Laboratory data

Q: What spontaneous polarisation has been measured for SbSI (ferroelectric, maximum value, approximate)?
A: 20 μC/cm².